Measured properties

| composition | density [g/cm³], experimental |
|---|---|
| Ti (polycrystal, commercially pure, 298 K) | 4.5 |
| AgI (cubic) | 5.7 |
| Pd (specific gravity relative to water, 293 K) | 12 |
| Cu0.6NbO2.6F0.4 (Pnma, orthorhombic, observed density) | 4.5 |